Experimental results

formula, source, refractive index
"(NH4)9(WO3)5F9 (at 589 nm, least principal value)", experimental, 1.6
"RbGa(SO4)2(H2O)12 (at 718 nm, alum, relative to air, 286 to 288 K)", experimental, 1.5
Al2O3 (rounded), experimental, 1.8
KI (at 29000 nm), experimental, 1.6
"SiO (film, at 6000 nm, evaporated)", experimental, 1.7
"K3Li2Nb5O15 (film, at 632.8 nm, single-crystal film, RF sputtered)", experimental, 2.3
"Pb8Al4Si8O20(SO4)2(CO3)4(OH)8 (at 589 nm, kegelite, vibration parallel to {100} plates)", experimental, 1.8
"(Pt(NH3)4)(Pt(NO2)2Br2) (isomer with NO2 trans to NO2, greatest principal value)", experimental, 1.8
"Ca4(ClO4)2(OH)6(H2O)12 (at 589 nm, middle principal value)", experimental, 1.5
"(PbO)3(UO3)5(P2O5)2(H2O)12 (at 589 nm, dewindtite, middle principal value)", experimental, 1.8
"CdGeP2 (I-42d, at 2000 nm, chalcopyrite, along c)", experimental, 3.2
"Y3Al5O12 (at 1060 nm, garnet, Nd-doped)", experimental, 1.8